formula, source, standard entropy [J/(mol K)]
"FeS (alpha, 298 K)", experimental, 60.3
"Ag2S (α, 298 K)", experimental, 144.4
"CoSO4 (rhomb, 298 K)", experimental, 117.4
"HgO (red, 298 K)", experimental, 70.13
"H3BO3 (sassolite, 298 K)", experimental, 88.74
"MnTiO3 (R-3, pyrophanite, 298.15 K)", experimental, 104.9
"Fe2O3 (α, 298 K)", experimental, 87.44
"P (α, white, 298 K)", experimental, 41.09
"ThO2 (Fm-3m, CaF2 type, 298 K)", experimental, 65.3
"Be3N2 (α, 298.15 K)", experimental, 34.129
Na (298.15 K), experimental, 51.455
Ag (298 K), experimental, 42.6